formula	Young's modulus (experimental) [GPa]
Si2N2O (ceramic, hot-pressed)	220
Be2C (ceramic, hot pressed, 92% dense, 90-96% pure, 298 K)	344
SiC (ceramic, mixed 4H/6H, powder with 0.38 wt% O, 3.18 g/cm3)	437
SiC (ceramic, hot-pressed, <1% porosity)	430
CaF2	96.5
Ti (polycrystal, commercially pure, JIS grade 2, 298 K)	106
Fe (α, along [111], 293 K)	260
Si (n-type, 11.7 ohm cm, along [100])	123
ZnO(Al2O3)3 (ceramic)	287.4
SiC (hexagonal (α), 293 K)	386
Au (polycrystal, as cast)	74.5
TiN (cubic)	436
Re	463
SiC (ceramic, β, hot-pressed, 99.8% dense)	459
Al (polycrystal, commercial purity foil)	70.9
Cu (whisker)	124.1
Al (EC grade conductor aluminum)	68.9
Zr	92.2
HfB2 (ceramic, fully dense single-phase, approximate)	500
Rh (Fm-3m, fcc)	359
Al2O3 (ceramic, sintered, about 5% porosity)	370
Al2O3 (R-3c, ceramic, α, 99% alumina ceramic, 298 K)	370
Be	284.39
Al3Ti (I4/mmm, polycrystal, tI8, average of single-crystal constants)	215.7
Au (polycrystal, 99.99% purity)	74.4
Al3Mg2 (β, 298 K)	68
Zn (rolled)	105
Ti (high purity)	108
SiC (ceramic, porosity 0-5%, 294 K)	469
Cu0.706Zn0.294 (annealed, 298 K)	97
TiC (cubic)	450
Fe (ingot iron, 99.9+% purity)	208